Values from experiment

As measured, NiCrO4 (Cmcm, orthorhombic) is found to have a Curie-Weiss temperature of -105 K.
As measured, Nd (P63/mmc, α, polycrystal or average) is found to have a Curie-Weiss temperature of 3.3 K.
Fe (α, Curie-Weiss fit 1100-1180 K) was studied experimentally, and its Curie-Weiss temperature equals 1090 K.
NdIrSi (P213, LaIrSi (ZrOS) type) was studied experimentally, and its Curie-Weiss temperature equals 12 K.
Ni0.68Cu0.32 (32% Cu) was studied experimentally, and its Curie-Weiss temperature equals 336 K.
As measured, NbF3 is found to have a Curie-Weiss temperature of -180 K.
HoRh2Si2 (I4/mmm, ThCr2Si2 type, fit above 100 K, along c) was studied experimentally, and its Curie-Weiss temperature equals 19 K.
As measured, KFeFe(CN)6 (soluble Prussian blue, Curie-Weiss fit, 200-300 K) is found to have a Curie-Weiss temperature of 22 K.
As measured, MnTiO3 (R-3, ilmenite) is found to have a Curie-Weiss temperature of -210 K.
As measured, MnTe (P63/mmc, NiAs type) is found to have a Curie-Weiss temperature of -585 K.
CoO (rock-salt) was studied experimentally, and its Curie-Weiss temperature equals -330 K.
Er (hcp) was studied experimentally, and its Curie-Weiss temperature equals 47 K.
K2TcCl6 (Fm-3m, face-centred cubic, K2PtCl6 type) was studied experimentally, and its Curie-Weiss temperature equals -87 K.
C6Eu (stage-1 graphite intercalation compound, uncertainty 5 K, in the basal plane) was studied experimentally, and its Curie-Weiss temperature equals 1 K.
As measured, (Nb0.2Mo0.8)0.99Fe0.01 (Im-3m, bcc) is found to have a Curie-Weiss temperature of -1 K.
As measured, Fe0.87Co0.13S is found to have a Curie-Weiss temperature of -1040 K.
Tb (α, in the basal plane) was studied experimentally, and its Curie-Weiss temperature equals 239 K.
As measured, LiMn2O4 (polycrystal, spinel, Curie-Weiss fit above 230 K; likely oxygen-rich, Mn valence about +3.75) is found to have a Curie-Weiss temperature of -276 K.
As measured, Mn2As (P4/nmm, tetragonal) is found to have a Curie-Weiss temperature of -1950 K.
Tb3Ni7B2 (P63/mmc) was studied experimentally, and its Curie-Weiss temperature equals 31 K.
GdOs4P12 (Im-3, filled skutterudite) was studied experimentally, and its Curie-Weiss temperature equals 2.9 K.
UNi2 (hexagonal Laves phase, fit above Tc with added temperature-dependent matrix susceptibility; small Curie term ascribed to defect local moments) was studied experimentally, and its Curie-Weiss temperature equals 27 K.
As measured, TbRhIn5 (along [001]) is found to have a Curie-Weiss temperature of -9.2 K.
Rh0.4Co1.6MnSn (Fm-3m, L2_1 Heusler) was studied experimentally, and its Curie-Weiss temperature equals 792 K.
U0.9Th0.1Al2 (Curie-Weiss fit above 60 K) was studied experimentally, and its Curie-Weiss temperature equals -193 K.
Mn0.088Cu0.912 (approximate, spin-glass alloy) was studied experimentally, and its Curie-Weiss temperature equals 9 K.
As measured, TbCo1.92B2 is found to have a Curie-Weiss temperature of 65 K.
As measured, Mg0.4Mn0.6WO4 is found to have a Curie-Weiss temperature of -44 K.
GdRh5 (high-temperature phase, unannealed) was studied experimentally, and its Curie-Weiss temperature equals 38 K.
MnAl0.75Fe0.25F5 was studied experimentally, and its Curie-Weiss temperature equals -62 K.
As measured, CeCd (Pm-3m, CsCl type, sample with excess rare earth) is found to have a Curie-Weiss temperature of 12 K.
TbOs2Si2 was studied experimentally, and its Curie-Weiss temperature equals 20 K.